- Pr0.5Ca0.5Mn0.94Cr0.06O3 (perovskite): magnetic order (experimental) ferromagnetic
- Cu2FeSnS4 (I-42m, stannite, synthetic): magnetic order (experimental) antiferromagnetic
- U(Co0.25Cu0.75)2Ge2 (I4/mmm, ThCr2Si2 type): magnetic order (experimental) ferromagnetic
- PrBa2Cu3O7 (rare-earth sublattice, for Pr): magnetic order (experimental) antiferromagnetic
- MnAu (ordered phase): magnetic order (experimental) antiferromagnetic
- Pt3Fe (disordered, disordered by plastic deformation, 24.9 at.% Fe): magnetic order (experimental) ferromagnetic
- Gd (low temperature): magnetic order (experimental) ferromagnetic
- CrCl2 (distorted rutile): magnetic order (experimental) antiferromagnetic
- La0.65Ca0.35MnO3: magnetic order (experimental) ferromagnetic
- Y2Fe12.13Si1.87B (P42/mnm, 8 K): magnetic order (experimental) ferromagnetic
- TbCrO3 (perovskite): magnetic order (experimental) antiferromagnetic
- MnAu2 (metamagnetic, ferromagnetic in strong field): magnetic order (experimental) antiferromagnetic
- BiFeO3 (G-type, canted, with 63 nm cycloid, bulk): magnetic order (experimental) antiferromagnetic
- EuCu3Fe4O12 (perovskite): magnetic order (experimental) antiferromagnetic
- CsCrCl3: magnetic order (experimental) antiferromagnetic
- Fe2NiSe4 (C2/m, powder, Cr3S4 type, collinear): magnetic order (experimental) ferrimagnetic